Experimental results

- NbOI2 (for Nb-Nb): bond length (measured) 3.16 Å
- Te4O9 (Te(VI) site, octahedral, longer of two distances, for Te-O): bond length (measured) 1.948 Å
- CrF2 (short bonds of Jahn-Teller distorted octahedron, for Cr-F): bond length (measured) 2 Å
- Na2CuF4 (distorted Na2MnCl4 type, four short bonds of distorted octahedron, for Cu-F): bond length (measured) 1.91 Å